Experimental results

- Li5Fe7Ge8 (monoclinic): monoclinic angle β (measured) 101.42 °